Experimental results

## ZnF2 (dilute 57Fe impurity in host, for Fe, 295 K)
Measured results
quadrupole splitting: 2.8 mm/s

## FeTiO3 (R-3, ilmenite, Fe2+, approximate, for Fe, 80 K)
Measured results
quadrupole splitting: 1 mm/s

## Sn3(PO4)2 (for Sn)
Measured results
quadrupole splitting: 1.6 mm/s

## Bi1.6Fe0.4Ti2O7 (Fd-3m, pyrochlore, Fe3+ doublet 3, A site, 27% fraction, for Fe, 298 K)
Measured results
quadrupole splitting: 0.97 mm/s

## Yb5Fe2B6 (Fe3 on R 6c site, for Fe, 80 K)
Measured results
quadrupole splitting: 0.04 mm/s

## Fe4(Fe(CN)6)3 (Prussian Blue, Fe(III) site, N and water coordinated; hydrated, for Fe, 298 K)
Measured results
quadrupole splitting: 0.47 mm/s

## TeI4 (for Te, 78 K)
Measured results
quadrupole splitting: 4 mm/s

## FeTiO3.30 (film, octahedral Fe2+ site, epitaxial film, paramagnetic, for Fe, 298 K)
Measured results
quadrupole splitting: 1.4 mm/s

## FeS2 (Pa-3, pyrite, for Fe, 298 K)
Measured results
quadrupole splitting: 0.62 mm/s

## FeCO3 (R-3c, polycrystal, siderite, for Fe, 295 K)
Measured results
quadrupole splitting: 1.9 mm/s

## FeOOH (Pnma, goethite, magnetically split sextet, printed negative; natural goethite in desert soil, for Fe)
Measured results
quadrupole splitting: 0.22 mm/s

## Fe3Al4(PO4)4(OH)6(H2O)2 (gormanite, Fe2+, Fe site, 5% area, natural mineral, for Fe, 298 K)
Measured results
quadrupole splitting: 3 mm/s

## Fe3(PO4)2(OH)2(H2O)6 (ferrostrunzite, Fe2+ at Mn site, first ferrous component, for Fe, 50 K)
Measured results
quadrupole splitting: 3 mm/s

## Fe3.15Ni17.85Sn2B6 (polycrystal, τ, site I, for Fe, 300 K)
Measured results
quadrupole splitting: 0.23 mm/s

## FeSn2 (powder, mechanically alloyed, superparamagnetic powder, for Sn)
Measured results
quadrupole splitting: 0.83 mm/s

## Cs2(AuCl2)(AuBr4) (powder, Au(I) site, for Au, 16 K)
Measured results
quadrupole splitting: 4.9 mm/s

## DyCo3FeB (2c site, for Fe, 85 K)
Measured results
quadrupole splitting: 1.1 mm/s

## CaRuO3 (GdFeO3 type, orthorhombic, for Ru, 4.2 K)
Measured results
quadrupole splitting: 0.22 mm/s

## K3Fe(CN)5(H2O)(H2O)7 (for Fe, 298 K)
Measured results
quadrupole splitting: 0.8 mm/s

## GdCo3B2 (for Gd)
Measured results
quadrupole splitting: 7.1 mm/s

## FeO(OH) (akaganéite, first of two doublets, for Fe, 298 K)
Measured results
quadrupole splitting: 0.55 mm/s

## DyCo2.5Fe1.5B (6i site, for Fe, 85 K)
Measured results
quadrupole splitting: 1 mm/s

## Nd3Fe24.5Cr4.5 (Fe site group 1 of 5, for Fe, 4.2 K)
Measured results
quadrupole splitting: 0.08 mm/s

## Mg0.914Fe0.076Al1.999O4 (Fd-3m, spinel, tetrahedral Fe2+, major doublet; natural, unannealed, for Fe, 80 K)
Measured results
quadrupole splitting: 0.71 mm/s